compound	unit cell (lab-measured)
Cu2SnS3 (tetragonal)	c = 10.88 Å
Ca(OH)2 (P-3m1, CdI2 type)	a = 3.6 Å, c = 4.9 Å
Rb2PtCl6 (Fm-3m, K2PtCl6 type)	a = 9.88 Å
ScNi6Ge6 (ScNi6Ge6 type)	a = 10.15 Å, c = 7.81 Å
Au3Al (cubic)	a = 6.92 Å
LaGaO3 (pseudocubic, pseudocubic cell)	a = 3.89 Å
U2MnN3	a = 3.72 Å, b = 3.33 Å, c = 12.21 Å
ErIr1.1Sn3.6 (tetragonal, approximate composition)	a = 13.76 Å, c = 9.68 Å
NdCo4B4 (298 K)	a = 7.05 Å
Re7B3 (hexagonal)	a = 7.5 Å, c = 4.88 Å
Np (β, tetragonal, phase stable from 280 to 577 C)	a = 4.89 Å, c = 3.39 Å
TiO2 (TiO2-II, 298 K)	b = 5.46 Å
AgCl (Fm-3m, rock salt)	a = 5.56 Å
TiGe (SiTi type)	a = 3.81 Å, b = 6.83 Å, c = 5.24 Å
La0.98Y0.02B6	a = 4.16 Å
TmNiGe (TiNiSi type)	a = 6.79 Å, b = 4.18 Å, c = 7.24 Å
ZrSi (FeB type)	a = 6.98 Å, b = 3.79 Å, c = 5.3 Å
AlN (powder, hexagonal)	a = 3.12 Å, c = 4.98 Å
YbMo6Se8 (R-3, rhombohedral, hexagonal axes)	a = 9.54 Å, c = 11.88 Å
HoSb (cubic)	a = 6.13 Å
Ag0.5Pb3Sb0.5Te4 (tetragonal)	a = 4.54 Å, c = 6.42 Å
SiO2 (high quartz (hexagonal), high-temperature form)	a = 5.01 Å, c = 5.47 Å
EuThF6 (LaF3 type)	a = 7.12 Å, c = 7.36 Å
NaAlSi3O8 (analbite)	a = 8.23 Å
CaCO3 (aragonite)	a = 4.96 Å, b = 7.96 Å, c = 5.74 Å
LiB3O5 (273 K)	a = 8.46 Å, b = 7.41 Å, c = 5.18 Å
HI (face-centred tetragonal, face-centred tetragonal cell, 100 K)	a = 6.1 Å
NH4ZnF3 (Pm-3m, cubic perovskite, 298 K)	a = 4.12 Å
(NH4)2WO3Cl4 (powder, cubic)	a = 9.78 Å
BaCsP3O9(H2O)2 (293 K)	a = 7.7 Å, b = 12.32 Å, c = 11.8 Å
Rh50Al48Cu2 (Pm-3m, CsCl-type B2)	a = 2.97 Å
ZrO2 (monoclinic)	a = 5.15 Å, b = 5.21 Å, c = 5.32 Å